Laboratory data

[lab-measured] Fe0.00137Cu0.99863 (Curie-Weiss fit at high temperature, for Fe): effective paramagnetic moment = 3.5 μB
[lab-measured] Sm2O3 (apparent value at this temperature, for Sm, 298 K): effective paramagnetic moment = 1.5 μB
[lab-measured] Rb2CrCl4(H2O)2 (approximate, common value for the salt series, for Cr, 90 to 295 K): effective paramagnetic moment = 4.8 μB
[lab-measured] Gd (P63/mmc, α, hcp, Curie-Weiss above 350 K, for Gd): effective paramagnetic moment = 7.98 μB